Reported measurements

formula, source, static permittivity
"Pb2FeNbO6 (rhombohedral, approximate, 298 K)", experimental, 1200